Measured properties

As measured, PbClF is found to have a standard entropy of 121.75 J/(mol K).

VCl3 (298 K) was studied experimentally, and its standard entropy equals 131 J/(mol K).

As measured, Cr2(SO4)3 (R-3, hexagonal, 298 K) is found to have a standard entropy of 258.8 J/(mol K).

CaSiO3 (wollastonite, 298.15 K) was studied experimentally, and its standard entropy equals 82 J/(mol K).